Measured properties

In the laboratory, HgF2 (Fm-3m, fluorite or antifluorite) shows a unit cell of a = 5.551 Å.

In the laboratory, Ca9BaCl2(PO4)6 (H5_7 type) shows a unit cell of a = 9.66 Å, c = 6.88 Å.

In the laboratory, Ca3SiO5 (R3m, hatrurite) shows a unit cell of a = 7.15 Å, c = 25.56 Å.

According to lab measurements, Y3Co (Fe3C type) has a unit cell of a = 7.026 Å, b = 9.454 Å, c = 6.29 Å.

According to lab measurements, Ca(AlSi2O6)2(H2O)4 (laumontite) has a unit cell of a = 14.9 Å, b = 13.17 Å, c = 7.55 Å.

According to lab measurements, Ca2MgWO6 (monoclinic perovskite, 298 K) has a unit cell of a = 5.426 Å, b = 5.551 Å, c = 7.723 Å.

According to lab measurements, Y (α, 298 K) has a unit cell of a = 3.648 Å, c = 5.732 Å.

In the laboratory, ZnSe (P63mc, wurtzite, 298 K) shows a unit cell of a = 3.996 Å.

According to lab measurements, Mo3Ir (Pm-3n, A15) has a unit cell of a = 4.97 Å.

According to lab measurements, Na2Fe2Al10(PO4)8(OH)12(H2O)4 (burangaite) has a unit cell of a = 25.099 Å, b = 5.049 Å, c = 13.438 Å.

In the laboratory, NaCaB5O6(OH)6(H2O)5 (ulexite) shows a unit cell of a = 8.71 Å, b = 12.72 Å, c = 6.69 Å.

According to lab measurements, U (P42/mnm, β, phase stable above 668 C) has a unit cell of a = 10.759 Å, c = 5.656 Å.

According to lab measurements, Zn(OH)N3 (CdI2 type) has a unit cell of a = 3.2 Å, c = 7.4 Å.

In the laboratory, YbRh2Ge2 (I4/mmm, CeAl2Ga2 type) shows a unit cell of a = 4.062 Å, c = 10.065 Å.

In the laboratory, CrO2 (tetragonal) shows a unit cell of a = 4.41 Å, c = 2.91 Å.

In the laboratory, P (orthorhombic, 293 K) shows a unit cell of a = 3.317 Å, b = 4.389 Å, c = 10.522 Å.

According to lab measurements, SiC (β, cubic) has a unit cell of a = 4.358 Å.

In the laboratory, ZnP4O11 (P21/c setting) shows a unit cell of a = 5.302 Å, b = 22.242 Å, c = 7.412 Å.

According to lab measurements, NaMo3P3O16 has a unit cell of a = 6.402 Å, b = 7.61 Å, c = 12.739 Å.

In the laboratory, LaBaCu2O5 (cubic perovskite subcell, parameter of the perovskite subcell) shows a unit cell of a = 3.917 Å.

According to lab measurements, Ce3Co11B4 (P6/mmm, Ce3Co11B4 type, 298 K) has a unit cell of a = 5.045 Å.

In the laboratory, Zn3BPO7 (β, hexagonal) shows a unit cell of a = 8.435 Å.

In the laboratory, YbI2 (P-3m1, CdI2 type (C6)) shows a unit cell of a = 4.48 Å, c = 6.96 Å.

According to lab measurements, ErCeS3 (CeTmS3 type, monoclinic, angle is gamma) has a unit cell of a = 11.11 Å, b = 21.46 Å, c = 3.97 Å.